Values from experiment

Experiments find that MgSe (Fm-3m, rock-salt, for Mg-Se) has a bond length of 2.72 Å.
Experiments find that Na4XeO6(H2O)6 (for Xe-O) has a bond length of 1.86 Å.
Experiments find that PaOBr3 (C2, to O(3), bridging oxygen, shortest Pa-O, for Pa-O) has a bond length of 2.06 Å.
Experiments find that SmPd3S4 (Pm-3n, powder, NaPt3O4 type, for Sm-S) has a bond length of 2.8878 Å.
Experiments find that NH2OH (solid, orthorhombic, for N-O) has a bond length of 1.47 Å.
Experiment gives AlOOH (γ, boehmite, for Al-O) a bond length of 1.87 Å.
Experiments find that SiO2 (P42/mnm, stishovite, mean over SiO6 octahedron, for Si-O) has a bond length of 1.775 Å.
Experiment gives BeSO4(H2O)4 (water O-H, H-bond O...O 2.684 A, for O-H) a bond length of 0.971 Å.
Experiments find that KAlSiO4 (P63, kalsilite, mean of 9 K-O distances, for K-O) has a bond length of 2.968 Å.
Experiments find that Co(BrO3)2(H2O)6 (Pa-3, for Co-O) has a bond length of 2.095 Å.
Experiment gives CuF2 (distorted rutile type, four short bonds of distorted octahedron, for Cu-F) a bond length of 1.93 Å.
Experiments find that Hf (P63/mmc, hcp, for Hf-Hf, 298 K) has a bond length of 3.127 Å.